When W (for S, 2153 to 2453 K) is measured, the activation energy of diffusion is 292 kJ/mol.
When Fe0.9Si0.1 (polycrystal, α, paramagnetic range, for Fe, 1005 to 1178 K) is measured, the activation energy of diffusion is 210 kJ/mol.
When Ti (polycrystal, β, first (high-Q) term of two-exponential fit, for Cu, 1233 to 1733 K) is measured, the activation energy of diffusion is 252 kJ/mol.
When Fe (γ (fcc), for Fe) is measured, the activation energy of diffusion is 270 kJ/mol.
Researchers measured TiAl (P4/mmm, L1_0, for Nb) and found that its activation energy of diffusion is 324 kJ/mol.
Researchers measured Li (polycrystal, second term of two-exponential fit, for Li, 227 to 451 K) and found that its activation energy of diffusion is 77 kJ/mol.
Researchers measured Nb0.3Zr0.7 (chemical interdiffusion, for Nb, 1173 to 1873 K) and found that its activation energy of diffusion is 247 kJ/mol.
When Co0.995Ni0.005 (polycrystal, contains 0.1-0.2 Mg, for Ni) is measured, the activation energy of diffusion is 297 kJ/mol.
When Fe3Al (Im-3m, A2, approximate composition, for Fe) is measured, the activation energy of diffusion is 217 kJ/mol.
When Cu (fcc, for Cu, 973 to 1263 K) is measured, the activation energy of diffusion is 196 kJ/mol.
When Ti0.926Co0.074 (for Ti, 1073 to 1723 K) is measured, the activation energy of diffusion is 174 kJ/mol.
Researchers measured Li (bcc, divacancy term of two-exponential fit, for Li) and found that its activation energy of diffusion is 67 kJ/mol.
When Al0.9767Si0.002Zn0.0213 (polycrystal, for Zn, 673 to 837 K) is measured, the activation energy of diffusion is 119 kJ/mol.
When Mo0.2Ti0.8 (β, chemical interdiffusion, for Mo, 1483 to 1873 K) is measured, the activation energy of diffusion is 218 kJ/mol.
When Al0.9294Zn0.0706 (polycrystal, for Zn, 585 to 782 K) is measured, the activation energy of diffusion is 112 kJ/mol.
When Ti (Im-3m, β (bcc), for O) is measured, the activation energy of diffusion is 131 kJ/mol.
When V (polycrystal, for Ti, 1373 to 1623 K) is measured, the activation energy of diffusion is 285 kJ/mol.
When TiO2 (P42/mnm, rutile, for O, along c, 1173 to 1473 K) is measured, the activation energy of diffusion is 283 kJ/mol.
When CrMnFeCoNi (fcc, tracer diffusion, for Mn) is measured, the activation energy of diffusion is 272 kJ/mol.
Researchers measured ThO2 (for Th, 2119 to 2318 K) and found that its activation energy of diffusion is 626 kJ/mol.
When Tl (α, for Tl, in the basal plane, 423 to 503 K) is measured, the activation energy of diffusion is 95 kJ/mol.
When Fe (γ, for N, 1173 to 1623 K) is measured, the activation energy of diffusion is 169 kJ/mol.
Researchers measured Ti0.7U0.3 (γ, chemical interdiffusion, for Ti-U, 1223 to 1348 K) and found that its activation energy of diffusion is 165 kJ/mol.
Researchers measured Fe (Im-3m, α, average of literature values, for N) and found that its activation energy of diffusion is 77 kJ/mol.
Researchers measured Te (for Hg, 543 to 713 K) and found that its activation energy of diffusion is 78 kJ/mol.
When Ni (for Mg, 1400 to 1600 K) is measured, the activation energy of diffusion is 235 kJ/mol.
When Na0.04Ca0.96Al1.96Si2.04O8 (plagioclase, for O) is measured, the activation energy of diffusion is 162 kJ/mol.
When Ni0.983W0.017 (polycrystal, for Ni, 1369 to 1668 K) is measured, the activation energy of diffusion is 320 kJ/mol.
Researchers measured La2NiO4 (B-site grain bulk diffusion, approximate, oxygen-excess, for Cu) and found that its activation energy of diffusion is 450 kJ/mol.
Researchers measured Cu (for Cu) and found that its activation energy of diffusion is 205 kJ/mol.
Researchers measured Cu0.417Zn0.583 (γ brass, interdiffusion, for Zn, 648 to 923 K) and found that its activation energy of diffusion is 98 kJ/mol.
Researchers measured Cr (for Cr) and found that its activation energy of diffusion is 435 kJ/mol.